Reported measurements

As measured, KBr is found to have a Debye temperature of 175 K.
Na (resistivity) was studied experimentally, and its Debye temperature equals 200 K.
CaAl2Si2O8 (elastic, 298 K) was studied experimentally, and its Debye temperature equals 546 K.
Kr (solid, low-temperature limit, near 0 K, calorimetric) was studied experimentally, and its Debye temperature equals 72 K.
Mg (from specific heat between half and 1.5 times theta, calorimetric) was studied experimentally, and its Debye temperature equals 330 K.
PbSe (Fm-3m, rock-salt, 300 K) was studied experimentally, and its Debye temperature equals 160 K.
Na (best fit of Debye curve to heat capacity over the range, calorimetric, 50 to 240 K) was studied experimentally, and its Debye temperature equals 172 K.
Tc (hcp, calorimetric, 298 K) was studied experimentally, and its Debye temperature equals 422 K.
As measured, Fe2O3 (from low-temperature specific heat, calorimetric) is found to have a Debye temperature of 660 K.
As measured, Yb0.1Co4Sb12 (skutterudite, nominal composition, measured void occupancy 7.6%, diffraction) is found to have a Debye temperature of 274 K.
Mo (low-temperature limit, calorimetric, 0 K) was studied experimentally, and its Debye temperature equals 455 K.
As measured, InAs (F-43m, sphalerite) is found to have a Debye temperature of 249 K.